Reported measurements

compound, source, bulk modulus [GPa]
"NaCl0.885Br0.115 (Fm-3m, rock salt, adiabatic, from single-crystal elastic constants, 300 K)", experimental, 24